Laboratory data

Al2O3 (film, at 550 nm, wavelength approximate) by measurement -> refractive index 1.63
Sr(OH)2(H2O)8 (P4/mcc, at 589 nm, along c) by measurement -> refractive index 1.4758
CaTiO3 (at 589 nm, orthorhombic perovskite, single listed value) by measurement -> refractive index 2.38
CaZrSi2O7 (C2, at 589 nm, gittinsite, middle principal value) by measurement -> refractive index 1.736
KAl2(AlSi3O10)(OH)2 (at 691.4 nm, muscovite, fast ray, 48.68 um thick sheet) by measurement -> refractive index 1.591
Si (terahertz range, high-resistivity intrinsic wafer) by measurement -> refractive index 3.4
YAlO3 (at 370 nm, Ce-doped) by measurement -> refractive index 1.95
Fe3Al2Si3O12 (at 589 nm, almandite) by measurement -> refractive index 1.83
Si (below the gap) by measurement -> refractive index 3.44
ZnS (at 3000 nm) by measurement -> refractive index 2.257
Al2O3 (visible light, approximate average value) by measurement -> refractive index 1.7
NiSO4(H2O)6 (at 589 nm, tetragonal, along c) by measurement -> refractive index 1.487
Al3(OH)3(PO4)2(H2O)5 (Pnma, at 589 nm, wavellite, natural, Trenice, greatest principal value) by measurement -> refractive index 1.545
CaSO4 (P6222, at 589 nm, γ (soluble anhydrite), hexagonal, may retain under 0.05 H2O, along c) by measurement -> refractive index 1.548
LiF (at 420 nm) by measurement -> refractive index 1.3978
BeAl2O4 (chrysoberyl, single value for birefringent gem) by measurement -> refractive index 1.75
PuF4 (at 589 nm, ZrF4 type, greatest principal value) by measurement -> refractive index 1.629
MgKH(CO3)2(H2O)4 (at 589 nm, triclinic, greatest principal value) by measurement -> refractive index 1.542
Nb0.5Ti0.5 (at 3000 nm, non-annealed) by measurement -> refractive index 5.9
Tl2Mn(SO4)2(H2O)6 (P21/c, at 670.8 nm, schönite type, greatest principal value, 298 K) by measurement -> refractive index 1.6041
K2Mg(SO4)2(H2O)6 (at 434 nm, middle principal value) by measurement -> refractive index 1.472
CaHPO4 (at 589 nm, monetite, single listed index) by measurement -> refractive index 1.614
CaF2 (polycrystal, at 5000 nm, fluorite) by measurement -> refractive index 1.4
Bi12SiO20 (at 633 nm, sillenite) by measurement -> refractive index 2.54
Tb2O3 (at 589 nm, only one index listed) by measurement -> refractive index 1.964
Pb3Mn(AsO3)2(AsO2(OH)) (Pc, at 589 nm, trigonite, middle principal value) by measurement -> refractive index 2.1
MnSiO3 (at 589 nm, rhodonite, natural iron-poor mineral, least principal value) by measurement -> refractive index 1.726
Ba5(AsO4)3Cl (at 589 nm, along c) by measurement -> refractive index 1.884
CuSO4(H2O)5 (at 589 nm, middle principal value) by measurement -> refractive index 1.5368
ZnF2 (at 589 nm, along c) by measurement -> refractive index 1.525
As2S3 (amorphous, at 2200 nm) by measurement -> refractive index 2.38
NaCa2Mg5Si7AlO22F2 (at 589 nm, fluor-edenite, monoclinic amphibole, middle principal value) by measurement -> refractive index 1.617